Values from experiment

By experiment, one obtains for B6O a Vickers hardness of 35 GPa. Measurements on AlN (ceramic, hot-pressed, 99% dense, 500 g load, 298 K) yield a Vickers hardness of 11 GPa. Measurements on HfC (Fm-3m, NaCl type) yield a Vickers hardness of 28 GPa. By experiment, one obtains for Al3Zr a Vickers hardness of 7.4 GPa. Measurements on ZrC (cubic, 300 to 700 K) yield a Vickers hardness of 27 GPa. Measurements on ZnS (298 K) yield a Vickers hardness of 1.8 GPa. Measurements on TiNiSn (polycrystal, half-Heusler, cast) yield a Vickers hardness of 10 GPa. By experiment, one obtains for MgO (polycrystal, approximate, 0.05-0.1 kg load, 295 K) a Vickers hardness of 8 GPa. Measurements on B yield a Vickers hardness of 42 GPa. By experiment, one obtains for Cu9Al4 (polycrystal, γ, 49 N load) a Vickers hardness of 5.2 GPa. Measurements on Sm (trigonal) yield a Vickers hardness of 0.41 GPa. Measurements on C (diamond, 298 K) yield a Vickers hardness of 85 GPa.